Values from experiment

Experiment gives CaH2 (orthorhombic, C29 type) a formation enthalpy of -45.1 kcal/mol. Experiments find that CsF (298 K) has a formation enthalpy of -131.7 kcal/mol. Experiment gives ZrC (298 K) a formation enthalpy of -45 kcal/mol. Experiment gives LiOH (298.15 K) a formation enthalpy of -115.84 kcal/mol. Experiment gives Cu3As (298 K) a formation enthalpy of -2.8 kcal/mol. Experiments find that AgCNO (cyanate, 298 K) has a formation enthalpy of -21.1 kcal/mol. Experiments find that Na2.96AlF5.96 (powder, 298.15 K) has a formation enthalpy of -787.25 kcal/mol. Experiments find that Nd2O3 (298 K) has a formation enthalpy of -442 kcal/mol. Experiment gives Cu2Se a formation enthalpy of -14.5 kcal/mol. Experiment gives CaO2 (tetragonal, 298 K) a formation enthalpy of -156.4 kcal/mol. Experiment gives CoSb3 (298 K) a formation enthalpy of -15 kcal/mol. Experiment gives LiNH2 (298 K) a formation enthalpy of -43.5 kcal/mol. Experiment gives PI3 (relative to white phosphorus, 298 K) a formation enthalpy of -10.9 kcal/mol. Experiment gives RbCl (298 K) a formation enthalpy of -105 kcal/mol. Experiments find that CdTe (F-43m, zincblende, 300 K) has a formation enthalpy of -24 kcal/mol. Experiments find that NaF (298 K) has a formation enthalpy of -136.4 kcal/mol. Experiments find that Ta2N (298 K) has a formation enthalpy of -59 kcal/mol. Experiment gives AgCl a formation enthalpy of -29.38 kcal/mol. Experiment gives CdO (Fm-3m, NaCl type, 298 K) a formation enthalpy of -62 kcal/mol. Experiment gives Mg3Bi2 (298 K) a formation enthalpy of -40.5 kcal/mol. Experiment gives LiH (298 K) a formation enthalpy of -21.7 kcal/mol. Experiments find that AgNO3 (II, 298 K) has a formation enthalpy of -29.43 kcal/mol. Experiments find that Hg2I2 (yellow) has a formation enthalpy of -28.87 kcal/mol. Experiment gives RbCl a formation enthalpy of -105.2 kcal/mol. Experiments find that P4N4Cl8 (relative to white phosphorus) has a formation enthalpy of -259.2 kcal/mol. Experiment gives Na2Ti3O7 (298 K) a formation enthalpy of -850 kcal/mol. Experiment gives NaNO3 a formation enthalpy of -112.5 kcal/mol. Experiment gives ThO2 (face-centered cubic, 298 K) a formation enthalpy of -293.2 kcal/mol. Experiment gives Ni3C (298 K) a formation enthalpy of 9 kcal/mol. Experiments find that ThCl4 (298 K) has a formation enthalpy of -284.9 kcal/mol. Experiment gives Al2O3 (298 K) a formation enthalpy of -398 kcal/mol. Experiment gives Hg(CN)2 (298 K) a formation enthalpy of 62.5 kcal/mol.